Laboratory data

| compound | standard entropy [J/(mol K)], experimental |
|---|---|
| CdBr2 (298 K) | 137 |
| KIO4 | 176 |
| AgTl3Te2 (298 K) | 355 |
| GdI3 (hexagonal, 298 K) | 226 |
| GaCl3 (298 K) | 135 |
| ZnCl2 (298 K) | 108 |
| PbSeO3 (derived from measured solubility and reaction enthalpy, uncertainty 21, 298.15 K) | 166 |
| NiBi (hexagonal, 298 K) | 88 |